{"formula": "BaO (cubic)", "source": "measured", "unit cell": "a = 5.534 Å"}
{"formula": "Al13Co4 (τ2, primitive)", "source": "measured", "unit cell": "a = 39.84 Å, b = 8.148 Å, c = 32.23 Å"}
{"formula": "Zr (α)", "source": "measured", "unit cell": "a = 3.232 Å, c = 5.148 Å"}
{"formula": "C48SbCl5 (stage 4 graphite intercalation compound, c-axis identity period (layer repeat))", "source": "measured", "unit cell": "c = 19.42 Å"}
{"formula": "Ce (Fm-3m, fcc, 263 K)", "source": "measured", "unit cell": "a = 5.161 Å"}
{"formula": "Pb13As18S40 (rathite)", "source": "measured", "unit cell": "a = 25 Å, b = 7.91 Å, c = 8.42 Å"}
{"formula": "Cu0.2Co0.8Fe1.8Al0.2O4 (Fd-3m, polycrystal, spinel, 298 K)", "source": "measured", "unit cell": "a = 8.36 Å"}
{"formula": "Mg2SiO4 (forsterite)", "source": "measured", "unit cell": "a = 4.758 Å, b = 10.214 Å, c = 5.984 Å"}
{"formula": "BaSi3Al2O10(H2O)4 (edingtonite, orthorhombic)", "source": "measured", "unit cell": "a = 9.56 Å, b = 9.68 Å, c = 6.53 Å"}
{"formula": "XeF6 (I (monoclinic))", "source": "measured", "unit cell": "a = 9.33 Å, b = 10.96 Å, c = 8.95 Å"}
{"formula": "KGaGe1.37Sn0.63Se6", "source": "measured", "unit cell": "a = 7.339 Å, b = 24.064 Å, c = 7.23 Å"}
{"formula": "Cs2LiGa3F12 (R-3m)", "source": "measured", "unit cell": "a = 7.23 Å, c = 17.63 Å"}